Measured properties

compound, source, Young's modulus [GPa]
"ZrNiSn (polycrystal, half-Heusler)", experimental, 188
SiC (fibre), experimental, 400